The band gap of TiOBr (1.65 eV) is narrower than that of MoO3 (3.0 eV).